Measurements on CaSO4(H2O)2 (gypsum, at 75 cm wavelength, along principal axis II in the ac plane, perpendicular to axis I) yield a static permittivity of 5.04.

Measurements on BaTiO3 (representative value, low audio frequency, 298 K) yield a static permittivity of 1200.

Measurements on Ba0.4Sr0.6TiO3 (film, at 1 MHz, annealed film on LaAlO3, 300 K) yield a static permittivity of 4660.

Measurements on Na0.15La0.15Li0.35Sm0.35TiO3 (ceramic, at microwave (GHz) frequency) yield a static permittivity of 117.

By experiment, one obtains for H2O (ice, approximate value, 273 K) a static permittivity of 90.

Measurements on LiNbO3 (component along modulating field, 298 K) yield a static permittivity of 28.

By experiment, one obtains for ZnS (hexagonal 6mm, constant stress (free), in the basal plane) a static permittivity of 8.7.

Measurements on SiO2 (α, in the basal plane) yield a static permittivity of 4.58.